Q: What zone-centre TO phonon has been measured for TlBr (290 K)?
A: 48 cm⁻¹.

Q: What zone-centre TO phonon has been measured for InP (300 K)?
A: 303 cm⁻¹.